Measured properties

Experiment gives Co (Fm-3m, fcc, 0 K) a saturation moment per atom of 1.753 μB.

Experiments find that Cu2MnIn (moment attributed to Mn, 0 K) has a saturation moment per atom of 1 μB.

Experiment gives CeCo4B (P6/mmm, CeCo4B type) a saturation moment per atom of 0.298 μB.

Experiments find that NpAl2 (cubic) has a saturation moment per atom of 0.533 μB.

Experiments find that Co (ε) has a saturation moment per atom of 1.71 μB.

Experiments find that BaMn2Fe16O27 (W-type hexagonal ferrite, 0 K) has a saturation moment per atom of 0.596 μB.

Experiment gives Sn0.95Fe0.05O2 (printed per dopant cation) a saturation moment per atom of 0.03 μB.

Experiment gives Dy (P63/mmc, hcp) a saturation moment per atom of 10.2 μB.